Reported measurements

[lab-measured] DyBa2Fe3O8 (P4/mmm, approximate, typical of the series): Néel temperature = 650 K